Measured properties

In the laboratory, MnPSe3 shows a Néel temperature of 74 K.
In the laboratory, Pd3Mn (tetragonal Al3Zr type, ordered alloy, approximate, depends on degree of order) shows a Néel temperature of 195 K.
In the laboratory, CsCuCl3 shows a Néel temperature of 10.3 K.
According to lab measurements, Mn (complex magnetic structure) has a Néel temperature of 96 K.
In the laboratory, CaFeO3 (perovskite) shows a Néel temperature of 125 K.
In the laboratory, CeCu2Ge2 shows a Néel temperature of 4.15 K.
In the laboratory, Rb2CoF4 (K2NiF4 type) shows a Néel temperature of 101 K.
According to lab measurements, Mn3Ge has a Néel temperature of 390 K.
In the laboratory, CrSb shows a Néel temperature of 720 K.
In the laboratory, CuSeO4 (Pnma) shows a Néel temperature of 34 K.
In the laboratory, La0.5Ca0.5MnO3 (polycrystal, perovskite, coincides with charge/orbital ordering) shows a Néel temperature of 160 K.
In the laboratory, BiFeO3 (perovskite) shows a Néel temperature of 640 K.
In the laboratory, Sr3MgIrO6 (R-3c, powder, K4CdCl6 type, approximate) shows a Néel temperature of 13 K.
In the laboratory, Nd2S3 (α) shows a Néel temperature of 2.75 K.
In the laboratory, Fe2TiO4 (ulvospinel) shows a Néel temperature of 120 K.
According to lab measurements, DyNi2B2C (I4/mmm) has a Néel temperature of 10.6 K.
According to lab measurements, TbMnO3 (orthorhombic, Mn spins, collinear spin-density-wave order) has a Néel temperature of 42 K.
In the laboratory, CuCl2(H2O)2 shows a Néel temperature of 4.36 K.
In the laboratory, ErFeO3 (orthorhombic perovskite) shows a Néel temperature of 620 K.
According to lab measurements, Ca3Mn2O7 (Cmc21, Ruddlesden-Popper, approximate, onset of magnetic reflections) has a Néel temperature of 115 K.
In the laboratory, CeSb (Fm-3m, NaCl type, first-order transition, zero field) shows a Néel temperature of 16.2 K.
According to lab measurements, HoVO3 (distorted perovskite, V sublattice) has a Néel temperature of 108 K.
In the laboratory, NiO (cubic (fcc)) shows a Néel temperature of 525 K.
In the laboratory, CeTe (Fm-3m, NaCl type) shows a Néel temperature of 2.2 K.
In the laboratory, CsO2 (assignment as Neel point tentative) shows a Néel temperature of 9.6 K.
In the laboratory, V2O3 (first-order transition from antiferromagnetic insulator to paramagnetic metal) shows a Néel temperature of 165 K.
According to lab measurements, Yb2Cu2O5 (powder, upper magnetic transition, Yb and Cu order together) has a Néel temperature of 15 K.
According to lab measurements, NiS (P63/mmc, B8 (NiAs type), coincides with semiconductor-metal transition, stoichiometric) has a Néel temperature of 265 K.
In the laboratory, Na8Al6Si6O24 (sodalite, sodium electrosodalite, Na-loaded) shows a Néel temperature of 54 K.
According to lab measurements, DyTl3 has a Néel temperature of 11 K.
In the laboratory, CeC2 shows a Néel temperature of 33 K.
According to lab measurements, RbFeCl3 (upper of three transitions, paramagnetic to incommensurate) has a Néel temperature of 2.5 K.